Measured properties

| compound | thermal conductivity [W/(m K)], experimental |
|---|---|
| Sr0.52Ba0.48Nb2O6 (along a, 300 K) | 1.7 |
| Al2O3 (ceramic, 99% alumina substrate) | 25 |
| SiO2 (amorphous, film, plasma-deposited film) | 1.1 |
| In4Se3 (polycrystal, spark plasma sintered, micron-sized grains, 298 K) | 1 |
| Zr (293 K) | 24 |
| Bi2(Te0.95Se0.05)3 (bulk, 298 K) | 1.6 |
| Bi2Te3 (n-type, 291 K) | 2.8 |
| Pb (10 K) | 177 |
| SiC (ceramic, pressureless sintered, 2% porosity) | 84 |
| SiC (ceramic, β cubic, CVD material, 400 K) | 121 |
| Al2O3 (sapphire, 298 K) | 37 |
| Bi2Te3 (film, out-of-plane, MBE film, no ethylene glycol treatment, 298 K) | 1.3 |
| Al2O3 (ceramic, 99.6% pure, 3.88 g/cm3, 293 K) | 35 |
| Al0.2Ga0.8As0.02Sb0.98 (film, lattice-matched to GaSb, 300 K) | 18 |
| Yb (fcc, 298 K) | 35 |
| Ta (373 K) | 54 |
| Zn (hexagonal) | 113 |
| ThO2 (ceramic, approximate, 1773 K) | 2.4 |
| Li | 88 |
| CaCO3 (calcite, along c) | 5.5 |
| MoSi2 (I4/mmm, C11b) | 59 |
| TiO2 (P42/mnm, rutile, 377 K) | 5.2 |
| CaO (ceramic, 5-10% porosity, 1273 K) | 7.1 |
| Pb (300 K) | 35 |